| formula | density [g/cm³], experimental |
|---|---|
| Cs2LiYCl6 (Ce-doped) | 3.3 |
| NaAlSi3O8 (albite, approximate, 298 K) | 2.6 |
| Mg (P63/mmc, hcp, 923 K) | 1.6 |
| Tl2O3 (Ia-3, avicennite, bixbyite type, from X-ray cell) | 10 |